Measured properties

formula & method & piezoelectric coefficient d24 [pC/N] \\
\hline
PbNb2O6 (orthorhombic (mm2)) & experiment & 170 \\
Ca3(VO4)2 (R3c, II, trigonal) & experiment & 1.6 \\